Experimental results

Measurements on EuTe yield a Curie-Weiss temperature of -6 K.

Measurements on (N2H5)2Cr(SO4)2(H2O) yield a Curie-Weiss temperature of -5 K.

By experiment, one obtains for Fe0.9023Co0.0977Cl2 (in the basal plane) a Curie-Weiss temperature of 9.51 K.

By experiment, one obtains for UAl2 (high-temperature Curie-Weiss fit) a Curie-Weiss temperature of -245 K.